Experimental results

composition, source, Vickers hardness [GPa]
"Bi2Te2.85Se0.15 (n-type, doped with 0.04% SbI3, gas atomized)", experimental, 0.44
"C (diamond, CVD diamond)", experimental, 98
"CN0.24 (film, polycrystalline film by reactive pulsed laser deposition)", experimental, 21
"Al6Si2O13 (ceramic, mullite, 293 K)", experimental, 15
Ni0.74Al0.26 (298 K), experimental, 2.04
"Pt (polycrystal, 99.99% pure, vacuum annealed 3 h at 1580 K, 873 K)", experimental, 0.47
"Ti3AlC2 (polycrystal, 312 MAX phase, 10 N load, 30 um grains)", experimental, 3.5
"HfN (ceramic, hot isostatically pressed, about 5% porosity)", experimental, 14.5
SiC (ceramic), experimental, 33
"(MgO)(Al2O3)1.21 (Fd-3m, ceramic, spinel, undoped, 81 nm grains, about 95% dense)", experimental, 14.4